formula, source, activation energy of diffusion [kJ/mol]
"Fe (γ, chemical interdiffusion, 0-0.83 mol% Mo, for Mo, 1423 to 1538 K)", experimental, 247